Measured properties

AgI (at 589 nm, iodyrite, hexagonal, along c) | measured | refractive index 2.22
Ca4Al2O7(H2O)13 (at 589 nm, C4AH13, along c) | measured | refractive index 1.514
Bi12GeO20 | measured | refractive index 2.55
ZrO2 (film) | measured | refractive index 2